Experimental results

Bi2O3 (α, monoclinic) | measured | band gap 2.85 eV
ZnTe (F-43m, zincblende, low temperature, from optical absorption edge) | measured | band gap 2.39 eV
Cu2CdGeS4 (Pmn21, wurtz-stannite, average or recommended value, 300 K) | measured | band gap 2.0 eV
Bi2S3 (film, n-type) | measured | band gap 1.5 eV
Cs2SnCl6 | measured | band gap 3.9 eV
As (amorphous, grey amorphous, 300 K) | measured | band gap 1.2 eV
RbCl | measured | band gap 8.29 eV
Mn15Si26 (thermal gap, extrapolated to 0 K, corrected for MnSi precipitates, resistivity vs temperature, 0 K) | measured | band gap 0.7 eV
BN (cubic, indirect, approximate value, X-ray emission spectroscopy) | measured | band gap 6.0 eV
PbS (bulk) | measured | band gap 0.4 eV
ReSi1.75 (film, indirect, optical measurements, 298 K) | measured | band gap 0.15 eV
ZnSe (F-43m, zinc blende, 300 K) | measured | band gap 2.64 eV
Ga2O3 (approximate value) | measured | band gap 4.9 eV
K2.5Bi8.5Se14 (298 K) | measured | band gap 0.56 eV
Cs2Tl2Cl6 (double perovskite, indirect) | measured | band gap 2.5 eV
Se (gray, 300 K) | measured | band gap 1.8 eV
Ga2O3 (κ) | measured | band gap 4.9 eV
HgI2 (alpha (tetragonal, red)) | measured | band gap 2.13 eV
SiC (α) | measured | band gap 2.98 eV
AgCrO2 | measured | band gap 1.68 eV
Ba2SnS5 (orthorhombic) | measured | band gap 2.38 eV
CdS (direct, 0 K) | measured | band gap 2.58 eV
Bi2FeVO7 (I4/mmm, tetragonal) | measured | band gap 2.22 eV
PbS (Fm-3m, NaCl type) | measured | band gap 0.42 eV